According to lab measurements, CdIn2O4 (Fd-3m, spinel) has a unit cell of a = 9.165 Å.
According to lab measurements, FeF3 (R-3c, VF3 type) has a unit cell of a = 5.198 Å, c = 13.331 Å.
According to lab measurements, Ru(SO3H)2(NH3)4 (trans isomer) has a unit cell of a = 6.194 Å, b = 7.018 Å, c = 10.686 Å.
According to lab measurements, La1.725Sr0.275CuO4 (tetragonal) has a unit cell of a = 3.767 Å, c = 13.225 Å.
In the laboratory, BaSc0.4Fe11.6O19 (film, magnetoplumbite, grown at 50 mTorr O2) shows a unit cell of c = 23.252 Å.
In the laboratory, (NH4)In(OH)PO4 (tetragonal) shows a unit cell of a = 9.416 Å, c = 11.159 Å.
In the laboratory, Cs2CuF4 (I4/mmm, K2NiF4 type) shows a unit cell of a = 4.408 Å, c = 14.03 Å.
According to lab measurements, Co (P63/mmc, hcp, quenched from 400 C) has a unit cell of a = 2.507 Å, c = 4.07 Å.
In the laboratory, FePO4 (hexagonal) shows a unit cell of a = 5.045 Å, c = 11.2 Å.
According to lab measurements, YBa2(Cu0.95Co0.05)3O6 (polycrystal, tetragonal 123, nitrogen-annealed, nominal oxygen content 6) has a unit cell of a = 3.866 Å, c = 11.791 Å.
According to lab measurements, SiO2 (β-quartz, 848 K) has a unit cell of a = 4.999 Å, c = 5.457 Å.
According to lab measurements, Mo2C (α, orthorhombic) has a unit cell of b = 6.037 Å.
In the laboratory, NaBaPO4(H2O)9 (P213, nabaphite) shows a unit cell of a = 10.711 Å.
According to lab measurements, Ca2P2O7(H2O)2 has a unit cell of a = 7.365 Å, b = 8.287 Å, c = 6.691 Å.
In the laboratory, BaBe(PO4)F (babefphite) shows a unit cell of a = 6.889 Å, b = 16.814 Å, c = 6.902 Å.
According to lab measurements, UO2.40 (tetragonal δ phase) has a unit cell of a = 5.37 Å, c = 5.54 Å.